## TlBa1.2La0.8CuO5 (oxygen-deficient, O content 5-delta)
Measured results
superconducting temperature: 50 K

## MoN (film, hexagonal, annealed at 6 GPa and 1200 C, onset 15.8 K)
Measured results
superconducting temperature: 15.5 K

## Zr2Rh (approximate, annealed 1 h at 900 C after liquid quenching)
Measured results
superconducting temperature: 11 K

## La3Pd5Si (Imma, approximate)
Measured results
superconducting temperature: 1.4 K

## La1.89Sr0.11CuO4 (90% 18O-substituted)
Measured results
superconducting temperature: 24.5 K

## Tl2Ba2CuO6 (Tl-2201, highest value)
Measured results
superconducting temperature: 92 K

## V3Al (Pm-3n, A15, highest reported, composition may deviate from 3:1)
Measured results
superconducting temperature: 11.8 K

## Y0.25Eu0.75Ba2Cu3O7 (orthorhombic, oxygen content 7-x)
Measured results
superconducting temperature: 95 K

## Cu2Mo6Se8 (hR15, Mo6PbS8 type)
Measured results
superconducting temperature: 5.9 K

## Nd1.85Ce0.15CuO4 (oxygen content 4-delta; optimally annealed, sample A)
Measured results
superconducting temperature: 24 K

## Tc0.9936Ni0.0064 (hcp)
Measured results
superconducting temperature: 7.5 K

## NbTaTiZrFe
Measured results
superconducting temperature: 6.87 K